Reported measurements

compound	optical gap (measured) [eV]
CdS (film, electrodeposited from acid bath, optical spectra)	2.4
SnO2 (film, undoped, spray pyrolysis at 400 C on glass)	3.52
Cr(OH)3 (film, passive film on Cr in sulfuric acid, composition approximate, photocurrent spectroscopy)	2.4
In2O3 (film, annealed at higher temperature than 150 °C, polycrystalline, alpha^2-E plot)	3.63
CuInS2 (film, sputtered from Cu2S + In2S3 target, ratio 1.0)	1.54
Ge20Se80 (amorphous)	1.67
As2S3 (amorphous, film, spin-coated from ethanolamine solution, UV annealed 3 h, As-rich by EDX, Tauc extrapolation)	2.27
ZnO (film, 10 at% F-doped, SILAR-grown)	3.23